CdTe (at 633 nm) was studied experimentally, and its refractive index equals 2.9.